Laboratory data

In the laboratory, LiBr shows a spin-orbit splitting of the valence band of 0.48 eV.
According to lab measurements, Cu2O has a spin-orbit splitting of the valence band of 0.1338 eV.
According to lab measurements, Si (Fd-3m, diamond, at liquid nitrogen or helium temperature) has a spin-orbit splitting of the valence band of 0.044 eV.
In the laboratory, AlSb (F-43m, zincblende) shows a spin-orbit splitting of the valence band of 0.645 eV.